Gd2O3 | experimental | electronic permittivity 3.8
CuGaSe2 (along c) | experimental | electronic permittivity 7.2
CdS | experimental | electronic permittivity 5.32
PbS (Fm-3m, rocksalt, 300 K) | experimental | electronic permittivity 16.8
RbI (low temperature) | experimental | electronic permittivity 2.61
GeS (orthorhombic, along a) | experimental | electronic permittivity 13.5
ZnSnAs2 (in the basal plane) | experimental | electronic permittivity 13
CuGeO3 (along x) | experimental | electronic permittivity 3.5